Laboratory data

According to lab measurements, C (amorphous, film, tetrahedral amorphous carbon, filtered vacuum arc) has a density of 3.1 g/cm³.
According to lab measurements, Na2S2O7 (298 K) has a density of 2.7 g/cm³.
According to lab measurements, Hg4OCl2 (eglestonite) has a density of 8.4 g/cm³.
According to lab measurements, Co(IO3)2 has a density of 5.1 g/cm³.